compound	formation enthalpy (measured) [kJ/mol]
PtS2 (trigonal)	-109
NaClO4 (orthorhombic, 298 K)	-385.7
NbGe0.15 (cubic Nb3Ge, 298 K)	-17
Na2Fe2O4 (298 K)	-1330.5
Na2O2 (298 K)	-510.9
GaSb (298 K)	-41.86
TlSe (tetragonal, 298 K)	-61.1
YPt (298 K)	-208
GeS (298 K)	-69
Ni2Si (298 K)	-148
MoBr4	-293
HgBr2 (298 K)	-169
CdO	-255.6
Hg2Cl2 (298 K)	-265.11
ReBr3	-167
Na0.81K0.19AlSi1.81O5.62(H2O)2.18 (merlinoite, 298.15 K)	-3487.6
Fe3C (orthorhombic, 298 K)	20.9
Pu2O3 (β (A), La2O3 type hexagonal)	-1656
UN (Fm-3m, NaCl type, 298 K)	-294.8
Ca2Al2SiO7 (298 K)	-3956.2
AgP2	-46.05
BiF3 (cubic)	-904
UOCl (298.15 K)	-833.9
ThBr4(H2O)10 (298 K)	-4066